composition, source, unit cell
"AgI (F-43m, sphalerite, 298 K)", experimental, a = 6.473 Å